When Ca3V8O22(H2O)15 (sherwoodite) is measured, the unit cell is a = 27.8 Å, c = 13.8 Å.
Researchers measured ThCo5 (P6/mmm, CaZn5 type) and found that its unit cell is a = 5.005 Å, c = 3.987 Å.
When Li5SiN3 (Ia-3, fluorite-derived) is measured, the unit cell is a = 9.44 Å.
When CuBr (γ, 298 K) is measured, the unit cell is a = 5.69 Å.
When NpF3 (hexagonal) is measured, the unit cell is c = 7.288 Å.
Researchers measured Pr2Fe17 (powder, 298 K) and found that its unit cell is c = 12.46 Å.
Researchers measured (NH4)Al11O17 (P63/mmc, β-alumina, ion-exchanged from Na β-alumina with about 25% excess soda) and found that its unit cell is a = 5.596 Å, c = 22.888 Å.
When Hg0.5Pb0.5Ba2Ca4Cu5O12 (P4/mmm, tetragonal) is measured, the unit cell is a = 3.853 Å, c = 22.172 Å.
When GeFe2O4 (Fd-3m, spinel) is measured, the unit cell is a = 8.411 Å.
When Bi2Sr2CaCu2O8 (2212, average subcell, incommensurately modulated) is measured, the unit cell is a = 5.41 Å, b = 5.43 Å.
Researchers measured KZnBr3(H2O)2 (α, monoclinic) and found that its unit cell is a = 6.71 Å, b = 12.42 Å, c = 13.02 Å.
When CaTiO3 (perovskite, orthorhombic, Pbnm setting, 298 K) is measured, the unit cell is a = 5.38 Å, b = 5.442 Å, c = 7.64 Å.